Measured properties

Researchers measured BaCrO3 (P63/mmc, 6H, average, face-sharing octahedra, for Cr-Cr) and found that its bond length is 2.65 Å. Researchers measured MnF3 (C2/c, monoclinic, distorted VF3 type, middle of three distances in distorted octahedron, for Mn-F) and found that its bond length is 1.91 Å. When K2TiF6 (for Ti-F) is measured, the bond length is 1.86 Å. Researchers measured Mg2SiO4 (γ-spinel, average distance, for Si-O) and found that its bond length is 1.67 Å. When InOCl (Pmmn, FeOCl type, for In-O) is measured, the bond length is 2.16 Å. When Er10(C2)2I18 (P21/c, shortest of several, shared octahedral edge, for Er-Er, 293 K) is measured, the bond length is 3.2054 Å. Researchers measured Ca6GaN5 (P63/mcm, for Ga-N) and found that its bond length is 1.95 Å. When K2Mo6S6 (P63/m, powder, Tl2Mo6Se6 type, within Mo3 triangle, for Mo-Mo) is measured, the bond length is 2.631 Å.